Values from experiment

| compound | piezoelectric coefficient d32 [pC/N], experimental |
|---|---|
| PbMg0.24Nb0.48Ti0.28O3 (PMN-28%PT, orthorhombic-type constants) | -1140 |
| KB5O8(H2O)4 (orthorhombic) | -2.3 |
| KB5O8(H2O)4 | -5.4 |
| PbNb2O6 (orthorhombic (mm2)) | 24 |